{"formula": "ThSi (FeB type)", "source": "lab-measured", "unit cell": "a = 7.88 Å, b = 4.15 Å, c = 5.9 Å"}
{"formula": "Fe (approximate)", "source": "lab-measured", "unit cell": "a = 2.87 Å"}
{"formula": "Ge7Sb2Te10 (trigonal)", "source": "lab-measured", "unit cell": "c = 104.42 Å"}
{"formula": "Ag0.01WO3 (tungsten bronze)", "source": "lab-measured", "unit cell": "a = 7.35 Å, b = 3.73 Å, c = 3.85 Å"}
{"formula": "Ba2SiO4 (orthorhombic)", "source": "lab-measured", "unit cell": "c = 7.49 Å"}
{"formula": "(NH4)3Zn2V(PO4)2(HPO4)2", "source": "lab-measured", "unit cell": "a = 20.98 Å, b = 5.27 Å, c = 15.41 Å"}
{"formula": "AgInS2 (P63mc, wurtzite)", "source": "lab-measured", "unit cell": "a = 4.12 Å, c = 6.67 Å"}
{"formula": "Tm6CoGe2S14 (hexagonal)", "source": "lab-measured", "unit cell": "a = 9.56 Å, c = 5.88 Å"}
{"formula": "ThSi2 (tetragonal)", "source": "lab-measured", "unit cell": "a = 4.13 Å, c = 14.35 Å"}
{"formula": "ErP (Fm-3m, NaCl type)", "source": "lab-measured", "unit cell": "a = 5.61 Å"}
{"formula": "K2SO4 (β)", "source": "lab-measured", "unit cell": "a = 7.48 Å, b = 10.07 Å, c = 5.77 Å"}
{"formula": "Ca2NaMn2(VO4)3 (Ia-3d, palenzonaite, garnet type)", "source": "lab-measured", "unit cell": "a = 12.53 Å"}